Experimental results

When LaFeO3 (Pnma, Pbnm perovskite, to Ibmm, second-order) is measured, the transition pressure is 21 GPa.